| Material | E_g (eV) |
|---|---|
| CeCo12B6 | 0 |
| CePd2Al | 0 |